Values from experiment

Q: What refractive index has been measured for Cu2(OH)3Cl (Pnma, atacamite, green light, Y parallel to a, middle principal value)?
A: 1.861.